Reported measurements

composition, source, superconducting temperature [K]
"YBa2Cu3O6.89 (ceramic, zero resistance, sintered 24 h in O2 at 0.7 l/min)", experimental, 80.5
Pd0.1Zr0.9, experimental, 7.5
La3Tl, experimental, 8.95
"YBa2Cu3O7 (ceramic, orthorhombic perovskite, approximate; oxygen-deficient O7-y)", experimental, 90
Tc (hexagonal close-packed), experimental, 7.73
"Mo20Nb20Hf20Zr20Ti20 (Im-3m, bcc, arc-melted, nominal composition)", experimental, 4.1
"Tl2Ba2Ca2Cu3O10 (polycrystal, 2223, slightly Tl- and Ca-deficient)", experimental, 119
LaMo6S8 (hR15 (Mo6PbS8 type)), experimental, 7.1
"Ti (P63/mmc, α, A3)", experimental, 0.4
"Nb3Au0.7Pt0.3 (Pm-3n, A15, annealed 2 weeks at 750 °C, slow cooled)", experimental, 12.9
"YBa2Cu3O7 (ceramic, orthorhombic, onset; oxygen content 7-x)", experimental, 97
"GaSr2Ca3Cu4O11 (Ga-1234, high-pressure synthesis, oxygen content nominal)", experimental, 107
V3Si (maximum reported value), experimental, 17.1
Nb (approximate value), experimental, 9.2
"TiN (film, stoichiometric sputtered film)", experimental, 4.6
Tl, experimental, 2.3
Ga3Zr, experimental, 1.38
NbPbS3 (tetragonal), experimental, 2.62
Bi2.2Sr2Ca0.8Cu2O8, experimental, 84
Ti0.56Nb0.44, experimental, 8.99
"Tl1.52Ba2CuO5.22 (polycrystal, as quenched)", experimental, 66
YBa2Cu3O6.78 (approximate value), experimental, 60
Nd2CuO3.7F0.3 (annealed in nitrogen), experimental, 27
"La1.7Ho0.1Sr0.2CuO4 (onset, nominal oxygen content)", experimental, 33
ZrRe2, experimental, 6.8
"Tl2Ba2Ca2Cu3O10 (film, 2223, electron-beam precursor, on LaAlO3)", experimental, 111
Mo6Se8 (PbMo6S8 type), experimental, 6.3
"SmFeAsO0.8F0.2 (polycrystal, fluorine content as listed, sintered at 1000 C)", experimental, 56.1
"LaMo6Se8 (Chevrel, PbMo6S8 type)", experimental, 11.4
Nb3Al (special preparation by exothermic powder reaction), experimental, 18.8
TlBa2CuO5 (nominal ideal oxygen content), experimental, 13
"Ru (P63/mmc, hexagonal close packed)", experimental, 0.47